Experimental results

Researchers measured Kr (solid, zero-field limit, drift, 116 K) and found that its electron mobility is 3700 cm²/(V s).

Researchers measured PbTe (film, doped, n-type) and found that its electron mobility is 1200 cm²/(V s).

When GaAs (intrinsic, purest form, drift, 300 K) is measured, the electron mobility is 8500 cm²/(V s).

When Ga0.57In0.43P (5e+17 carriers per cm³, n-type, vapour-phase epitaxial on (100) GaAs, 300 K) is measured, the electron mobility is 600 cm²/(V s).

When ZnO (film, 4.4e+20 carriers per cm³, Al-doped, textured, hollow cathode sputtered) is measured, the electron mobility is 49.5 cm²/(V s).

Researchers measured LiNbO3 (reduced at 1010 C in CO/CO2, n-type, thermally activated small-polaron conduction, Hall, 430 K) and found that its electron mobility is 0.0085 cm²/(V s).

When CdAs2 (5e+14 carriers per cm³, tetragonal, n-type, approximate, along c, Hall, 297 K) is measured, the electron mobility is 400 cm²/(V s).

Researchers measured GaAs (film, 9.4e+14 carriers per cm³, n-type, unintentionally doped, (111) epitaxial on flux spinel, Hall) and found that its electron mobility is 740 cm²/(V s).

When Ge (very pure, lightly doped, 298 K) is measured, the electron mobility is 3800 cm²/(V s).

Researchers measured ZnO (film, 1.5e+21 carriers per cm³, Al-doped, pulsed laser deposited at 300 C, Hall) and found that its electron mobility is 30 cm²/(V s).

When Ga2O3 (β, highest reported, Hall, 298 K) is measured, the electron mobility is 184 cm²/(V s).

Researchers measured GaAs (7.7e+16 carriers per cm³, n-type, neutron transmutation doped, compensated, annealed 830 C, Hall, 298 K) and found that its electron mobility is 3960 cm²/(V s).